Laboratory data

Researchers measured CuInS2 (300 K) and found that its band gap is 1.53 eV.
When HgS (red form) is measured, the band gap is 2.0 eV.
Researchers measured CdSb and found that its band gap is 0.48 eV.
Researchers measured C (Fd-3m, diamond, 298 K) and found that its band gap is 5.48 eV.